Reported measurements

composition, source, formation enthalpy [kcal/mol]
W2N (cubic), experimental, -17.2
FeCl2(H2O)4 (298 K), experimental, -370.7
TiN (face-centred cubic), experimental, -80.5
Hg2(NO3)2(H2O)2 (291 K), experimental, -206.5
Na2PtBr6(H2O)6 (298 K), experimental, -650.1
"CdO (monteponite, 298 K)", experimental, -61.7
Li2O2 (298 K), experimental, -151.8
CaAl2O4 (298 K), experimental, -560
"HgO (yellow, 298 K)", experimental, -21.6
"Zn3P2 (tetragonal, from red phosphorus, 298 K)", experimental, -39.5
K2S4(H2O)2 (298 K), experimental, -258.7
BaCl2, experimental, -196.88
Mn3O4 (298 K), experimental, -329.5
"Cd (α, relative to γ-Cd, 298 K)", experimental, -0.14
RhO (298 K), experimental, -21.7
Ba(N3)2(H2O) (298 K), experimental, -73.7